Reported measurements

Q: What microindentation hardness has been measured for Cr3C2 (orthorhombic)?
A: 13 GPa.

Q: What microindentation hardness has been measured for ZnGeP2 (I-42d, chalcopyrite)?
A: 9.8 GPa.

Q: What microindentation hardness has been measured for C ((100) face, diamond, dry)?
A: 130 GPa.

Q: What microindentation hardness has been measured for HfC?
A: 28.3 GPa.

Task: give the experimental result for TiN (film, 4 um arc plasma-deposited coating on nitrided 4140 steel).
Answer: microindentation hardness 20 GPa

Task: give the experimental result for MnO (353 K).
Answer: microindentation hardness 1.9614 GPa

Task: give the experimental result for Al6Si2O13 (mullite, approximate value, 1273 K).
Answer: microindentation hardness 10 GPa

Task: give the experimental result for WSi2.
Answer: microindentation hardness 10.531 GPa

Q: What microindentation hardness has been measured for Si3N4?
A: 32.63 GPa.

Task: give the experimental result for B.
Answer: microindentation hardness 35 GPa

Task: give the experimental result for Al2O3 (ceramic, unreinforced matrix, 100% dense).
Answer: microindentation hardness 19 GPa

Task: give the experimental result for GaSb.
Answer: microindentation hardness 4.48 GPa

Task: give the experimental result for Mo3Si (load 1.0 N, 293 K).
Answer: microindentation hardness 13.1 GPa

Task: give the experimental result for BeO (10 s under load).
Answer: microindentation hardness 14.907 GPa

Task: give the experimental result for LaSi (load 0.5-0.8 N, 293 K).
Answer: microindentation hardness 6.32 GPa

Task: give the experimental result for Ni (polycrystal, hot isostatically pressed nanopowder, grain size 1 um).
Answer: microindentation hardness 2.6 GPa

Q: What microindentation hardness has been measured for AgGe2P3?
A: 6.15 GPa.

Q: What microindentation hardness has been measured for MnO?
A: 1.9 GPa.

Task: give the experimental result for Ga2O3 (C2/m, (001) face, β).
Answer: microindentation hardness 10.1 GPa

Q: What microindentation hardness has been measured for ZnO?
A: 4.8 GPa.

Q: What microindentation hardness has been measured for TiN (Fm-3m, NaCl type)?
A: 21 GPa.

Task: give the experimental result for MgO (ceramic).
Answer: microindentation hardness 9 GPa

Task: give the experimental result for TaSi2 (load 0.5 N, 293 K).
Answer: microindentation hardness 14.07 GPa

Q: What microindentation hardness has been measured for CoO (load 0.49 N)?
A: 3.61 GPa.